CrCl3
Band-gap energy: 3.0 eV

CrO3
Band-gap energy: 2.0 eV